Values from experiment

| compound | formation enthalpy [kJ/mol], experimental |
|---|---|
| MgSiO3 (enstatite, assessed for consistency with phase equilibria, 298 K) | -1545.6 |
| NiF2 (298 K) | -661.07 |
| Na2Cr2O7 | -1962 |
| Na2C2 (298 K) | 20.1 |
| ZrSi2 (Cmcm, C49, 298 K) | -159 |
| VOSO4 (298 K) | -1309 |
| CaMgSi2O6 (C2/c, diopside, 298 K) | -3206.2 |
| CaC2O4 (298 K) | -1360.6 |
| Ba(IO3)2 (298 K) | -1027 |
| Ba2MgUO6 (298.15 K) | -3245.9 |
| Al2O3 (α) | -1675.7 |
| CrF3 (298 K) | -1174 |
| W5Si3 (tetragonal) | -134.4 |
| SnBr4 (298.15 K) | -405.8 |
| ZnSiO3 (monoclinic, 298 K) | -1262 |
| Na2CrO4 | -1360.2 |
| Ni3Al (298 K) | -153 |
| Ba(IO3)2(H2O) (C2/c, 298 K) | -1337 |
| NaHF2 (trigonal, 298 K) | -922 |
| AgI (298 K) | -61.83 |
| NbO2 (α, 298 K) | -795.3 |
| CuO (tenorite, 298 K) | -157.3 |
| BaCl2 (298 K) | -860.64 |
| Ca6Al2(SO4)3(OH)12(H2O)24 (298 K) | -16950 |